Hf0.0625Ta0.0625W0.0625Ir0.0625Re0.75 (I-43m, α-Mn type) | measured | superconducting temperature 5.6 K
Bi4Sr4Ca2Cu4O16 (ceramic, resistive midpoint, zero resistance near 60 K, minor 110 K phase present) | measured | superconducting temperature 81 K
La2CuO4 (as-grown with excess oxygen, transition midpoint, coexisting antiferromagnetic phase) | measured | superconducting temperature 33 K
YBa2Cu3O7 (constant for oxygen deficiency up to 0.2) | measured | superconducting temperature 90 K
Bi2CaSr2Cu2O8 (ceramic, Bi-2122, zero resistance and diamagnetic onset) | measured | superconducting temperature 81 K
Ti0.694Zr0.306 (P63/mmc, α (equilibrium hcp), annealed) | measured | superconducting temperature 1.15 K
HfN (powder, cubic, combustion-synthesized powder) | measured | superconducting temperature 6.6 K
LiBi (α) | measured | superconducting temperature 2.47 K
In | measured | superconducting temperature 3.416 K
Eu1.4Ba1.6Cu3O7.18 (tetragonal 1-2-3, onset) | measured | superconducting temperature 43 K
Er0.55La0.45Ba2Cu3O7 (ceramic, orthorhombic, oxygen content not determined, O7 nominal) | measured | superconducting temperature 80.6 K
K2AlC60 (fcc, nominal composition, from AlH3, under 1% Al present) | measured | superconducting temperature 14 K
Tl0.5Pb0.5Sr2Ca2Cu3O9 (tetragonal, approximate) | measured | superconducting temperature 120 K
HoMo6S8 (Chevrel, upper transition of re-entrant superconductor) | measured | superconducting temperature 1.2 K
Sc17.125Zr17.125Nb17.125Ta17.125Rh15.75Pd15.75 (Pm-3m, CsCl type) | measured | superconducting temperature 7 K
Rb2KC60 | measured | superconducting temperature 27 K
Nb3Ge (Pm-3n, A15, equilibrium bulk) | measured | superconducting temperature 6 K
Al2Y (Fd-3m, C15 (Cu2Mg type)) | measured | superconducting temperature 0.35 K
Bi2Sr2Ca2Cu3O10 (Bi2223) | measured | superconducting temperature 105 K
C8.8K (Grafoil-based intercalation compound, midpoint of transition) | measured | superconducting temperature 0.12 K
FeSe (monolayer, single layer on SrTiO3, zero resistance) | measured | superconducting temperature 23.5 K
Mo0.5Nb0.5C (cubic, maximum of the MoC-NbC system, composition approximate) | measured | superconducting temperature 12.5 K
Ca3Ir4Sn13 (cP40 (Pr3Rh4Sn13 type)) | measured | superconducting temperature 7.1 K
Cd (P63/mmc, A3) | measured | superconducting temperature 0.517 K
Al (fcc) | measured | superconducting temperature 1.19 K
C2Na (metastable phase synthesised at 37 kbar, midpoint) | measured | superconducting temperature 5 K
Hf0.5Zr0.5V2 (Laves) | measured | superconducting temperature 10.1 K
Nd1.85Ce0.15CuO4 | measured | superconducting temperature 21.5 K
HgBa2CaCu2O6 (zero pressure) | measured | superconducting temperature 109 K
Hg0.8Tl0.2Ba2Ca2Cu3O8.33 (P4/mmm) | measured | superconducting temperature 138 K
Bi1.7Pb0.3Sr2Ca2Cu3O10 (film, Bi-2223, zero resistance, grown at 830-840 C then annealed, nominal composition) | measured | superconducting temperature 104 K
YBa2Cu4O8 (Y-248) | measured | superconducting temperature 82 K